Measured properties

compound, source, bulk modulus [GPa]
"CaO (Fm-3m, rock salt, adiabatic, 298 K)", experimental, 112.5
"Al2O3 (R-3c, polycrystal, corundum, adiabatic, polycrystalline average, 298 K)", experimental, 254
"Mg0.88Fe0.12SiO3 (powder, perovskite)", experimental, 266
LaP, experimental, 67
"Al (adiabatic, 298 K)", experimental, 76.649
"MnF2 (P42/mnm, rutile, adiabatic, Hill average from single-crystal elastic constants, 298 K)", experimental, 87.99
Cu0.9231Si0.0769, experimental, 139.5
Ni (fcc), experimental, 177.3